Laboratory data

composition	melting point (lab-measured) [K]
ZnTlPO4 (congruent)	1360
Cu (polycrystal, oxygen-free copper, 99.9%)	1360
Fe2O3 (rhombohedral)	1840
V (bcc, recommended value)	2200
Tl(PO3)3 (C form, monoclinic)	1060
NaHS	623
NaAlSi3O8 (albite)	1370
ZrC (literature values disagree)	3690
H2 (hcp)	14
Cu2CdSiSe4	1190
BiAg(PO3)4	863
Y	1800
BaB6 (approximate)	2370
Ag3Mg	1070
Ca	1110
CrBr3(H2O)6	352
Ra	969
H2O (ice, air-saturated water at 101.325 kPa)	273
GeS (black phosphorus type, incongruent)	931
Eu2O3	2590
V	2170
Nd2Te3	1650
Er2Si2O7	2070
ThO2	3600